Laboratory data

## DyAu2Si2
Measured results
magnetic order: antiferromagnetic

## CrS (monoclinic, NiAs-related)
Measured results
magnetic order: antiferromagnetic

## Eu2Pb (Pnma, PbCl2 type)
Measured results
magnetic order: antiferromagnetic

## FeNi3 (Cu3Au type)
Measured results
magnetic order: ferromagnetic

## Ag(SO3F)2 (observed below 40 K)
Measured results
magnetic order: ferromagnetic

## Fe3N (ε, 298 K)
Measured results
magnetic order: ferromagnetic

## DyRh2Si2
Measured results
magnetic order: antiferromagnetic

## Ni3Pt (Pm-3m, L1_2, atomically ordered)
Measured results
magnetic order: ferromagnetic

## CePt2Ge2
Measured results
magnetic order: antiferromagnetic

## YBa2Cu3O6.37
Measured results
magnetic order: antiferromagnetic

## LiFeO2 (I41/amd, tetragonal)
Measured results
magnetic order: antiferromagnetic

## Fe2O3 (α (hematite), below about -9 C; weakly ferromagnetic above)
Measured results
magnetic order: antiferromagnetic

## TbMn6Al6 (I4/mmm, ThMn12 type, rare-earth moments)
Measured results
magnetic order: antiferromagnetic

## HoFeO3
Measured results
magnetic order: antiferromagnetic

## Au4Mn (high degree of long-range atomic order)
Measured results
magnetic order: ferromagnetic

## BiFeO3 (R3c, G-type, weak ferromagnetism from spin canting)
Measured results
magnetic order: antiferromagnetic

## Co81.5Mo9.5Zr9.0 (amorphous)
Measured results
magnetic order: ferromagnetic

## DyCu2Si2
Measured results
magnetic order: antiferromagnetic

## LuMn6Sn6 (P6/mmm, HfFe6Sn6 type, collinear)
Measured results
magnetic order: antiferromagnetic

## ErNiGe2 (Cmcm, CeNiSi2 type)
Measured results
magnetic order: antiferromagnetic

## Mn2Sb (P4/nmm, C38 tetragonal, 298 K)
Measured results
magnetic order: ferrimagnetic

## NH4CuCl3 (gapless, zero field)
Measured results
magnetic order: antiferromagnetic

## TbAs (Fm-3m, NaCl type)
Measured results
magnetic order: antiferromagnetic

## CaFeSi2O6 (hedenbergite, linear antiferromagnet)
Measured results
magnetic order: antiferromagnetic